The band gap of Hg3Se2Cl2 is 3.2 eV.

Hg is metallic, so its band gap is 0 eV.

MnHg has a band gap of 0 eV. It is a metal.

How wide is the band gap in HgIn2Te4? It's 0.86 eV.